Reported measurements

| composition | unit cell, experimental |
|---|---|
| YbGaMnO4 (R-3m, (1,1)-type) | c = 25.7 Å |
| Th2N2S (P-3m1, Ce2O2S type) | a = 4.01 Å, c = 6.92 Å |
| GdB6 (polycrystal) | a = 4.11 Å |
| PtO2 (β, orthorhombic) | a = 4.49 Å, b = 4.54 Å, c = 3.14 Å |
| K4C70 (bct) | a = 12.65 Å, c = 10.98 Å |
| Bi2Fe4O9 (powder, 15 h milled and sintered, in multiphase mixture) | a = 7.97 Å, b = 8.44 Å, c = 6 Å |
| Mg3Si2O5(OH)4 (antigorite, natural serpentinite sample, orthorhombic six-layer cell) | a = 5.29 Å |
| EuTiO3 (perovskite, cubic or pseudocubic perovskite cell) | a = 3.9 Å |
| Al6(PO4)2(PO3OH)2(OH)8(H2O)4 (planerite) | a = 7.7 Å, b = 10.11 Å, c = 7.39 Å |
| Cu3VS4 (P-43m, H2_4 type) | a = 5.38 Å |
| PbMnO2(OH) (quenselite) | a = 5.61 Å, b = 5.68 Å, c = 9.13 Å |
| Rb3BAs2 (monoclinic) | a = 9.77 Å, b = 9.44 Å, c = 9.65 Å |